Trinickel silicide (Ni3Si) is a metal, with no band gap.

Another example is potassium trifluoronickelate (KNiF3), with a band gap of 6.2 eV.